Experimental results

In the laboratory, AsI3 (hexagonal, 298 K) shows a formation enthalpy of -64.9 kJ/mol.

According to lab measurements, K2Al2Si6O16 (298 K) has a formation enthalpy of -7914 kJ/mol.

In the laboratory, Cs2SO4 (orthorhombic) shows a formation enthalpy of -1443 kJ/mol.

According to lab measurements, ZrSiO4 (derived from oxide decomposition equilibrium, 298.15 K) has a formation enthalpy of -2024 kJ/mol.